Laboratory data

compound, source, standard entropy [J/(mol K)]
"HgTe (F-43m, coloradoite, 298 K)", experimental, 113
CoS (hexagonal), experimental, 62